Measured properties

When (NH4)2S2O8 (at 589 nm, monoclinic, anisotropic crystal) is measured, the refractive index is 1.5016.
Researchers measured MgSO4(H2O)4 (at 589 nm, least principal value) and found that its refractive index is 1.49.
When Fe2O3(SO3)4(H2O)9 (at 589 nm, rhomboclase, single tabulated index) is measured, the refractive index is 1.551.
Researchers measured Co (at 500 nm, hcp) and found that its refractive index is 1.93.
When Ca10(PO4)6Cl2 (at 589 nm, apatite, in the basal plane) is measured, the refractive index is 1.667.
When MnSO4(H2O)5 (at 589 nm, triclinic, middle principal value) is measured, the refractive index is 1.508.
Researchers measured CaWO4 (I41/a, at 589 nm, scheelite, greatest principal value) and found that its refractive index is 1.93.
When CsAl(SO4)2(H2O)12 (at 589 nm, alum, relative to air, 288 to 298 K) is measured, the refractive index is 1.4586.
When Cd3Ga2(GeO4)3 (at 589 nm) is measured, the refractive index is 1.96.
When CaI2 (at 589 nm, in the basal plane) is measured, the refractive index is 1.743.
Researchers measured Ca2Si3O8(H2O)2 (at 589 nm, gyrolite, greatest principal value) and found that its refractive index is 1.549.
When AgGaSe2 (at 5300 nm, along c, 293 K) is measured, the refractive index is 2.58.
Researchers measured SiO2 (at 589 nm, low tridymite (α), orthorhombic, middle principal value) and found that its refractive index is 1.479.
When SiO2 (at 630 nm, uniaxial crystal, in the basal plane) is measured, the refractive index is 1.546.
When ZnFe2(OH)2(AsO4)2(H2O)4 (at 589 nm, least principal value) is measured, the refractive index is 1.696.
When KBF4 (at 589 nm, avogadrite, greatest principal value) is measured, the refractive index is 1.3247.